composition	Curie temperature (experimental) [K]
YCo5 (P6/mmm, CaCu5 type)	987
TbMn1.6Fe0.4 (Fd-3m, polycrystal, C15 Laves, MgCu2 type)	120
URhGe (polycrystal)	10
BaRuO3 (film, tetragonal perovskite, strained epitaxial film on SrTiO3, 100 nm thick)	50